Reported measurements

compound	Knoop hardness (lab-measured) [GPa]
BN ((111) face, cubic, along <112>)	50
Ni3Al (polycrystal, 0.98 N load, polished, single-phase annealed sheet, 12.4 wt% Al, 0.06 wt% B)	2.4
CrN (film, 5.2 um ion-beam-assisted film on high-speed steel, 20 g load)	24
B4C	27
C (Fd-3m, diamond, 100 g load)	78
SiC (black abrasive grain, 12 grit)	26
SiC (ceramic, 2 kg load, commercial armor ceramic, density 3.12 g/cm3)	19
Al2O3 (ceramic, 137.3 N load, single indentation, little spalling, AD995 alumina)	13